MgCO3 (at 589 nm, magnesite, least principal value) by measurement -> refractive index 1.5
BaMg2LiAl3(SiO3)4(OH)8 (at 589 nm, balipholite, middle principal value) by measurement -> refractive index 1.6
BN (h-BN, in the visible, along c) by measurement -> refractive index 1.6
AlO(OH) (at 589 nm, I, greatest principal value) by measurement -> refractive index 1.8
Ir (at 633 nm) by measurement -> refractive index 2.5
LiBr (at 589.3 nm) by measurement -> refractive index 1.8
SiO2 (amorphous, film, at 550 nm, dual ion beam sputtered) by measurement -> refractive index 1.5
Y3Al5O12 (Ia-3d, ceramic, at 590 nm, garnet, Nd-doped laser ceramic) by measurement -> refractive index 1.8
MgAl2O4 (at 589 nm, spinel) by measurement -> refractive index 1.7
CaUO2(CO3)2(H2O)5 (at 589 nm, middle principal value) by measurement -> refractive index 1.6
BaSnO3 (Pm-3m, at 800 nm, cubic perovskite, melt-grown) by measurement -> refractive index 2.1
BaSiO3 (at 656.3 nm, orthorhombic, greatest principal value) by measurement -> refractive index 1.7
FeO(OH) (at 589 nm, goethite, middle principal value) by measurement -> refractive index 2.4
As2S3 (at 589 nm, orpiment, middle principal value) by measurement -> refractive index 2.8
K2Sr(SO4)2 (R-3m, at 589 nm, kalistrontite, in the basal plane) by measurement -> refractive index 1.6
AgI (at 589 nm) by measurement -> refractive index 2.2
CaGdAlO4 (at 1060 nm) by measurement -> refractive index 1.9
Au (at 800 nm) by measurement -> refractive index 0.15
Na2S2O3(H2O)5 (at 535 nm, greatest principal value) by measurement -> refractive index 1.5
Na3KMnCl6 (at 589 nm, greatest principal value) by measurement -> refractive index 1.6
C (at 589 nm, diamond, yellow light) by measurement -> refractive index 2.4
RbF (Fm-3m, rocksalt) by measurement -> refractive index 1.4
SiC (at 589 nm, β) by measurement -> refractive index 2.6
SiO2 (amorphous, fused silica, visible) by measurement -> refractive index 1.4